Experimental results

composition & method & shear modulus [GPa] \\
\hline
ThO2 (Fm-3m, fluorite) & experiment & 100 \\
GaAs (single-crystal shear modulus equal to (C11-C12)/2, not polycrystal average, 300 K) & experiment & 32.5 \\
FeS2 (pyrite) & experiment & 125.8 \\
TaC (300 K) & experiment & 220 \\
V (bcc) & experiment & 48 \\
SiC & experiment & 186 \\
U (Cmcm, polycrystal, α) & experiment & 83.36 \\
Mg2SiO4 (forsterite) & experiment & 80.3 \\
Si (Fd-3m, diamond, on (111) plane, derived from elastic constants, along in (111) plane) & experiment & 62 \\
Mg (P63/mmc, hcp) & experiment & 18.2 \\
SiC (ceramic, pressureless sintered, density 3163 kg/m3) & experiment & 183 \\
Al0.1CoCrFeNi (polycrystal, fcc, cold-rolled 50%, textured, along sheet normal direction) & experiment & 64.17 \\
Mo (polycrystal, 293 K) & experiment & 126 \\
Ce (Fm-3m, γ) & experiment & 11.2 \\
Rb (quasi-isotropic, 298 K) & experiment & 0.67 \\
Cu (Fm-3m, fcc) & experiment & 48.3 \\
Ag (shear on (111) plane, along [11-2]) & experiment & 19.7 \\
Cu (polycrystal, zero-point value, 0 K) & experiment & 49.82 \\
MgCu2 (Fd-3m, Voigt average from measured stiffnesses) & experiment & 36 \\
Sn (polycrystal, 293 K) & experiment & 18.41 \\
ZrB2 (ceramic) & experiment & 220 \\
BP & experiment & 136 \\
CsCl (Pm-3m, CsCl type, Hill average from single-crystal constants, 293 K) & experiment & 9.91 \\
Fe2SiO4 (Pnma, fayalite, Hashin-Shtrikman average of single-crystal moduli, 440 K) & experiment & 49.2 \\